Laboratory data

[experimental] ZnGeP2 (8.7e+16 carriers per cm³, chalcopyrite, p-type, Ga-doped, Hall, 300 K): hole mobility = 0.18 cm²/(V s)